Experimental results

compound, source, thermal conductivity [W/(m K)]
"VFe2Se4 (C2/m, polycrystal, pressed sample)", experimental, 2.13
CdTe, experimental, 6.2
"Sn24P19.3Br4I4 (cationic clathrate, total)", experimental, 0.45
Sn (from heat flux at 100 K/cm gradient), experimental, 67
"Mo (bcc, 1373 K)", experimental, 100
"Al2O3 (R-3c, ceramic, α (corundum), ~99% alumina, 773 K)", experimental, 12.1
"SiO2 (amorphous, bulk sample, 300 K)", experimental, 1.35
"SiO2 (α-quartz, along c, 273 K)", experimental, 12
MgO (298 K), experimental, 37.7
"SiC (ceramic, 673 K)", experimental, 34
"H2O (ice, at the triple point, 273.2 K)", experimental, 2.25
"CaCO3 (calcite, 295 K)", experimental, 3.4
Sr5(PO4)3F (Yb-doped laser crystal), experimental, 2
Pd (293 K), experimental, 75
"SiO2 (quartz, along c, 311 K)", experimental, 11.1
"Sb2Te3 (lattice part, along a, 300 K)", experimental, 1.6